When Ag (from elastic constants, T to 0 K, elastic) is measured, the Debye temperature is 226 K.

Researchers measured Pb0.96Mn0.04Te (elastic) and found that its Debye temperature is 159 K.

When Cr (298 K) is measured, the Debye temperature is 424 K.

When Fe (from specific heat at T near half the Debye temperature, calorimetric) is measured, the Debye temperature is 460 K.

Researchers measured CeB6 (elastic, 298 K) and found that its Debye temperature is 381 K.

Researchers measured Sm (low-temperature limit, approximate) and found that its Debye temperature is 140 K.

When Ca (low-temperature limit, calorimetric) is measured, the Debye temperature is 229 K.

Researchers measured Hg2Pt (tetragonal, from recoil-free fraction, two-phase HgPt + Hg2Pt sample) and found that its Debye temperature is 167 K.

Researchers measured Al (calorimetric) and found that its Debye temperature is 385 K.

When Tl (Debye fit near T = 0.3 theta, calorimetric) is measured, the Debye temperature is 78.5 K.

Researchers measured Ba and found that its Debye temperature is 110.15 K.

Researchers measured NbB (0 K) and found that its Debye temperature is 566 K.

When Ar (solid, from T^3 fit to heat capacity below about 2 K, calorimetric) is measured, the Debye temperature is 91.3 K.

When NaCl (Fm-3m, rock salt, elastic) is measured, the Debye temperature is 306.1 K.

Researchers measured Cd (from room-temperature elastic constants, elastic, 298 K) and found that its Debye temperature is 189 K.

Researchers measured S (orthorhombic, calorimetric, 0 to 10 K) and found that its Debye temperature is 165 K.

Researchers measured GaAs (F-43m, zincblende, low-temperature limit, calorimetric) and found that its Debye temperature is 345 K.

When Co (P63/mmc, hcp, approximate value) is measured, the Debye temperature is 390 K.

Researchers measured Rb (low temperature limit) and found that its Debye temperature is 56 K.

When Ba6Gd2Al4O15 (ceramic, about 95% dense ceramic, elastic, 298 K) is measured, the Debye temperature is 380.2 K.

When Sn (white, Debye fit where cv is half the Dulong-Petit value, calorimetric) is measured, the Debye temperature is 170 K.

When Cu (high-temperature value from specific heat, calorimetric) is measured, the Debye temperature is 310 K.

When Ar (solid) is measured, the Debye temperature is 82 K.

When Nb (Im-3m, bcc, 298 K) is measured, the Debye temperature is 275 K.

When YAl2 (Fd-3m, MgCu2 type, calorimetric) is measured, the Debye temperature is 473 K.

When BiOI (P4/nmm, matlockite (PbFCl type)) is measured, the Debye temperature is 146 K.

Researchers measured Cd3P2 (P42/nmc, tetragonal) and found that its Debye temperature is 251 K.

Researchers measured Ge (Fd-3m, diamond) and found that its Debye temperature is 362 K.

When Ar (solid, low-temperature limit, from T^3 law, calorimetric) is measured, the Debye temperature is 92 K.

When InAs (F-43m, zincblende, calorimetric, 200 K) is measured, the Debye temperature is 303 K.

Researchers measured TaC (Fm-3m, NaCl type, diffraction, 298 K) and found that its Debye temperature is 459 K.

Researchers measured Au (from specific heat between 1/3 and 2/3 of theta, calorimetric) and found that its Debye temperature is 185 K.